Measured properties

HgF2 by measurement -> cohesive energy 2.25 eV per atom
Zn (heat of sublimation at 25 C, 298 K) by measurement -> cohesive energy 1.35 eV per atom
PuC0.8 (cubic, atomization energy from thermochemical data at 298 K, 298 K) by measurement -> cohesive energy 5.59 eV per atom
Mo (heat of sublimation at 25 C, 298 K) by measurement -> cohesive energy 6.75 eV per atom
Au (fcc, heat of sublimation) by measurement -> cohesive energy 3.9 eV per atom
Ag (sublimation energy) by measurement -> cohesive energy 2.97 eV per atom
Sc by measurement -> cohesive energy 4.01 eV per atom
Tl (0 K) by measurement -> cohesive energy 1.88 eV per atom
BaF2 (Fm-3m, fluorite) by measurement -> cohesive energy 5.29 eV per atom
Ar (solid) by measurement -> cohesive energy 0.08005 eV per atom
Y by measurement -> cohesive energy 4.45 eV per atom
Al (Fm-3m, fcc, 298 K) by measurement -> cohesive energy 3.1 eV per atom
Mg (0 K) by measurement -> cohesive energy 1.57 eV per atom
Hg (solid) by measurement -> cohesive energy 0.69 eV per atom
Rb by measurement -> cohesive energy 0.85 eV per atom
Al (heat of atomization) by measurement -> cohesive energy 3.41 eV per atom